Values from experiment

composition, source, melting point [°C]
CsCl, measured, 647
"AlSb (F-43m, zincblende, congruent)", measured, 1060
KBi6.33S10 (defect cosalite type), measured, 710
Mo2C (hexagonal), measured, 2580